Task: give the experimental result for Sr0.9Ce0.1MnO3 (I4/mcm, polycrystal, tetragonal perovskite, C-type).
Answer: magnetic order antiferromagnetic

Q: What magnetic order has been measured for Co2SnO4 (inverse spinel, coexists with transverse spin-glass state)?
A: ferrimagnetic.

Task: give the experimental result for TbFe2Ge2 (I4/mmm, ThCr2Si2 type).
Answer: magnetic order antiferromagnetic

Q: What magnetic order has been measured for ZnCr2Se4 (cubic, screw (helical) structure)?
A: antiferromagnetic.

Q: What magnetic order has been measured for Sr2YRuO6?
A: antiferromagnetic.

Q: What magnetic order has been measured for FeGe2?
A: antiferromagnetic.

Task: give the experimental result for EuTe.
Answer: magnetic order antiferromagnetic

Task: give the experimental result for KEr(MoO4)2.
Answer: magnetic order antiferromagnetic

Q: What magnetic order has been measured for Fe0.9Cu0.1 (bcc, nanocrystalline metastable alloy)?
A: ferromagnetic.

Q: What magnetic order has been measured for MnFeP0.5As0.4Si0.1?
A: ferromagnetic.

Q: What magnetic order has been measured for ZnMnF6 (R-3, LiSbF6 type)?
A: ferromagnetic.

Q: What magnetic order has been measured for USb (Type I, triple-k)?
A: antiferromagnetic.